Values from experiment

In the laboratory, Na3SbS4 (tetragonal) shows a unit cell of a = 7.15 Å, c = 7.28 Å.

In the laboratory, Ca2P2O7(H2O)2 (monoclinic) shows a unit cell of a = 12.61 Å, b = 9.24 Å, c = 6.75 Å.

According to lab measurements, TiAu (γ) has a unit cell of a = 3.25 Å.

In the laboratory, Gd3Co0.5SnS7 (hexagonal) shows a unit cell of a = 9.72 Å, c = 6.18 Å.

According to lab measurements, PtS (P42/mmc, tetragonal, B17) has a unit cell of a = 3.47 Å, c = 6.11 Å.

In the laboratory, Sr0.9La0.1CuO2 (P4/mmm, infinite layer) shows a unit cell of a = 3.95 Å, c = 3.41 Å.

According to lab measurements, Sr1.8Na0.17FeMoO6 (I4/m, polycrystal, double perovskite, tetragonal I4/m, 83.90% Fe/Mo order, Na content by ICP, 298 K) has a unit cell of a = 5.57 Å, c = 7.9 Å.

In the laboratory, NaBSi2O5(OH)2 (searlesite) shows a unit cell of b = 7.05 Å.

According to lab measurements, Bi4Ge3O12 (I-43d, eulytite, 573 K) has a unit cell of a = 10.54 Å.

In the laboratory, RbHSeO4 (III, triclinic, 298 K) shows a unit cell of a = 19.36 Å, b = 4.62 Å, c = 7.57 Å.

According to lab measurements, FeTi2O5 (pseudobrookite) has a unit cell of a = 9.8 Å, b = 10.04 Å, c = 3.74 Å.

In the laboratory, PbCO3 (aragonite) shows a unit cell of a = 5.18 Å, b = 8.48 Å, c = 6.16 Å.

In the laboratory, Sb2S3 shows a unit cell of a = 11.2 Å, b = 11.28 Å, c = 3.86 Å.

In the laboratory, Fe2PO5 shows a unit cell of a = 7.38 Å, b = 6.45 Å, c = 7.47 Å.

According to lab measurements, TiO2 (P42/mnm, rutile, 573 K) has a unit cell of a = 4.6 Å, c = 2.97 Å.

In the laboratory, Si (α) shows a unit cell of a = 5.43 Å.